Reported measurements

According to lab measurements, GaAs (F-43m, zincblende, intrinsic) has a stacking-fault energy of 0.045 J/m².

In the laboratory, Ag shows a stacking-fault energy of 0.016 J/m².